Experimental results

Ba8Ta4.64Ti2.2O24 (ceramic, at microwave frequency) was studied experimentally, and its static permittivity equals 44.
As measured, Ba0.95Sr0.05(Y0.5Ta0.5)O3 (ceramic, perovskite, at microwave frequency) is found to have a static permittivity of 33.
CdSe (hexagonal, constant stress, along c, 298 K) was studied experimentally, and its static permittivity equals 10.65.
As measured, LiNbO3 (low frequency, in the basal plane) is found to have a static permittivity of 78.
As measured, Sb4O6 (Fd-3m, senarmontite, at 1.75-2 MHz) is found to have a static permittivity of 12.8.
As measured, ZnGeP2 (I-42d, chalcopyrite, at 10 to 70 MHz, along c) is found to have a static permittivity of 12.
KH2AsO4 (clamped (constant strain), in the basal plane) was studied experimentally, and its static permittivity equals 53.
Ca3ZnNb2O9 (ceramic, microwave frequency) was studied experimentally, and its static permittivity equals 35.